## MgF2 (sellaite)
Measured results
formation enthalpy: -268.6 kcal/mol

## KBr
Measured results
formation enthalpy: -95 kcal/mol

## Ba(ClO3)2 (291 K)
Measured results
formation enthalpy: -176.6 kcal/mol

## Sr(CN)2(H2O)4 (298 K)
Measured results
formation enthalpy: -333.7 kcal/mol

## H2SiO3 (298 K)
Measured results
formation enthalpy: -267.8 kcal/mol

## Ti3O5 (298 K)
Measured results
formation enthalpy: -588 kcal/mol

## WCl5 (298 K)
Measured results
formation enthalpy: -123 kcal/mol

## PI3 (hexagonal, 298 K)
Measured results
formation enthalpy: -10.9 kcal/mol

## NiTe (298 K)
Measured results
formation enthalpy: -8.52 kcal/mol

## Th(SO4)2 (298 K)
Measured results
formation enthalpy: -632 kcal/mol

## InBr3 (298 K)
Measured results
formation enthalpy: -98.2 kcal/mol

## BeI2 (298.15 K)
Measured results
formation enthalpy: -45.1 kcal/mol